Reported measurements

In0.53Ga0.47As (F-43m, film, zincblende, InAs-type mode) | measured | zone-centre TO phonon 226 cm⁻¹